Reported measurements

## ZnS (vacuum cleaved, with Cu, 300 K)
Lab-measured results
Schottky barrier for electrons: 1.75 eV

## GaAs ((100) face, sputtered and/or annealed clean surface, with W)
Lab-measured results
Schottky barrier for electrons: 0.66 eV

## Ga2O3 (C2/m, film, β, mean barrier from Gaussian distribution of barrier heights, 300-375 K, transferred film on diamond, with Ni)
Lab-measured results
Schottky barrier for electrons: 1.37 eV

## SiC (P63mc, 4H, with Ti)
Lab-measured results
Schottky barrier for electrons: 1.21 eV

## GaP (n-type, chemically etched surface, with Pt, 300 K)
Lab-measured results
Schottky barrier for electrons: 1.45 eV

## GaAs (film, 1e+16 carriers per cm³, n-type, polycrystalline film, after 20 min anneal at 100 C, with Au)
Lab-measured results
Schottky barrier for electrons: 0.87 eV

## Si (n-type, with Al, 300 K)
Lab-measured results
Schottky barrier for electrons: 0.72 eV

## Si ((111) face, n-type Si, polycrystalline metal, UHV cleaved, with Cs, 80 K)
Lab-measured results
Schottky barrier for electrons: 0.67 eV